Values from experiment

GdBa2Cu3O7 (polycrystal, rare-earth moment ordering, oxygen content 7-delta) was studied experimentally, and its Néel temperature equals 2.25 K.

K2Mn3(OH)2(VO4)2 (C2/m) was studied experimentally, and its Néel temperature equals 50 K.

CeFe1.7Ir0.3Al10 was studied experimentally, and its Néel temperature equals 3.1 K.

As measured, NpPt3 (P63/mmc, TiNi3 type) is found to have a Néel temperature of 29 K.

As measured, Pr1.92Ce0.08CuO4 (as-grown) is found to have a Néel temperature of 170 K.

As measured, CdCr2O4 (spinel, with cubic to tetragonal distortion) is found to have a Néel temperature of 7.8 K.

As measured, KCuF3 (P4/mbm, tetragonal P4/mbm polymorph) is found to have a Néel temperature of 22 K.

As measured, LuMnO3 (Pnma, orthorhombic perovskite) is found to have a Néel temperature of 40 K.

As measured, Sm (moments in hexagonal layers) is found to have a Néel temperature of 106 K.

As measured, TbP (Fm-3m, NaCl type) is found to have a Néel temperature of 8 K.

Y0.50Er0.50 was studied experimentally, and its Néel temperature equals 54.1 K.

UNiSn was studied experimentally, and its Néel temperature equals 43 K.